- Si3N4 (whisker, tensile modulus): Young's modulus (experimental) 380 GPa
- W (bcc, derived from single-crystal elastic constants, along [100]): Young's modulus (experimental) 402 GPa
- MoS2 (suspended flake eight layers (8 nm) thick, in the basal plane): Young's modulus (experimental) 350 GPa
- U (α (orthorhombic)): Young's modulus (experimental) 205.94 GPa
- Au (Fm-3m, A1): Young's modulus (experimental) 78.5 GPa
- Cr2AlC (211 MAX phase): Young's modulus (experimental) 285 GPa
- Fe: Young's modulus (experimental) 221 GPa
- Si0.8Ge0.2 (polycrystal, n-type, ball milled, spark plasma sintered): Young's modulus (experimental) 141 GPa
- CdSnAs2: Young's modulus (experimental) 75.3 GPa
- Be (P63/mmc, α, hcp, in the basal plane): Young's modulus (experimental) 274.59 GPa
- Ti (polycrystal, commercially pure grade 1/2): Young's modulus (experimental) 108 GPa
- Ir (polycrystal, annealed): Young's modulus (experimental) 520 GPa